Laboratory data

formula	bulk modulus (lab-measured) [GPa]
Pb (polycrystal, average value)	50